[experimental] Pd3Sb (at 580 nm, stibiopalladinite): reflectance = 54.6 %
[experimental] TlAg2Au3Sb10S10 (at 640 nm, criddleite, R2, higher reflectance of anisotropic section): reflectance = 36 %
[experimental] Cu3VS4 (P-43m, at 700 nm, sulvanite): reflectance = 30.6 %
[experimental] Mg0.9Fe0.1TiO3 (at 580 nm, geikielite, natural solid solution, 29.4 wt% MgO, in the basal plane): reflectance = 14.35 %
[experimental] Cd (at 12000 nm, polished, near-normal incidence): reflectance = 98.2 %
[experimental] Fe (at 1000 nm, polished, near-normal incidence): reflectance = 65 %
[experimental] Ni11As8 (P41212, at 400 nm, maucherite, R2, higher reflectance of anisotropic section): reflectance = 48 %
[experimental] Cu (at 10600 nm, polished mirror, 2.3 nm smoothness): reflectance = 99.2 %
[experimental] Nb (at 527.6 nm): reflectance = 50.6 %
[experimental] Au (at 1240 nm): reflectance = 99.2 %
[experimental] Al (film, at 500 nm, evaporated film): reflectance = 90.4 %
[experimental] NiAs3 (Im-3, chloanthite, green light): reflectance = 58.5 %
[experimental] MnO(OH) (P21/c, at 625 nm, manganite, mean over grains, unpolarised, polished section in air): reflectance = 18.2 %
[experimental] Cu2O (at 589 nm, cuprite): reflectance = 22.5 %
[experimental] FeO(OH) (Pnma, at 540 nm, goethite, minimum): reflectance = 13 %
[experimental] Pt (film, at 220 nm, freshly evaporated mirror coating): reflectance = 40.5 %